Values from experiment

[measured] Fe (bcc, 0 K): saturation moment per atom = 2.217 μB
[measured] Ce3Fe27.5V1.5H6.5 (C2/m, powder, 298 K): saturation moment per atom = 1.22 μB
[measured] UGa2 (hexagonal, easy direction, 4.2 K): saturation moment per atom = 0.903 μB
[measured] Lu2Co17: saturation moment per atom = 1.44 μB
[measured] Fe0.65Co0.35 (Im-3m, bcc (A2)): saturation moment per atom = 2.46 μB
[measured] Dy3Co11B4 (P6/mmm): saturation moment per atom = 1.06 μB
[measured] Fe0.899Rh0.101 (0 K): saturation moment per atom = 2.32 μB
[measured] Pr2Co13Mn4 (293 K): saturation moment per atom = 1 μB
[measured] HoAl1.55Ni0.45: saturation moment per atom = 2.68 μB
[measured] FeCr2S4 (Fd-3m, spinel): saturation moment per atom = 0.227 μB
[measured] FeB (Pnma, FeB type): saturation moment per atom = 0.56 μB
[measured] Nd2Fe17N2.3 (R-3m, Th2Zn17 type, 4.2 K): saturation moment per atom = 1.94 μB
[measured] Co (saturation value at 0 K, 0 K): saturation moment per atom = 1.716 μB
[measured] CuNi0.5Mn1.5O4 (spinel, 4.2 K): saturation moment per atom = 0.45 μB
[measured] Dy (easy basal-plane direction, saturation at 0 K, along [11-20], 0 K): saturation moment per atom = 10.2 μB
[measured] Co (bulk value): saturation moment per atom = 1.6 μB
[measured] Ni (saturation at absolute zero, 0 K): saturation moment per atom = 0.6 μB
[measured] Rh2FeGe (in 3 kOe, 77 K): saturation moment per atom = 0.547 μB
[measured] Y3Fe4.9Zn0.1O11.9F0.1 (Ia-3d, garnet, 0 K): saturation moment per atom = 0.225 μB
[measured] La0.64Pb0.36MnO3 (orthorhombic perovskite, along [100]): saturation moment per atom = 0.62 μB
[measured] Fe0.74Al0.26: saturation moment per atom = 1.4 μB
[measured] Er3Fe5O12 (Ia-3d, garnet): saturation moment per atom = 0.51 μB
[measured] Fe2C (hexagonal): saturation moment per atom = 1.15 μB
[measured] Co2TiSi (low temperature compared to Tc): saturation moment per atom = 0.49 μB
[measured] Ni2Mn1.36Co0.04In0.6 (at 5 T, martensitic state, 5 K): saturation moment per atom = 0.388 μB
[measured] Fe (Im-3m, bcc, 0 K): saturation moment per atom = 2.216 μB
[measured] Gd (0 K): saturation moment per atom = 7.63 μB
[measured] Fe (bcc, bulk): saturation moment per atom = 2.22 μB
[measured] DyOs2 (P63/mmc, MgZn2 type, 0 K): saturation moment per atom = 2.23 μB
[measured] Tm (net moment of antiphase-domain structure below Tc, along c): saturation moment per atom = 1 μB
[measured] NdCo9Si2 (I41/amd, BaCd11-derived tetragonal, 4.2 K): saturation moment per atom = 0.925 μB
[measured] CrO2 (P42/mnm, rutile, 0 K): saturation moment per atom = 0.67 μB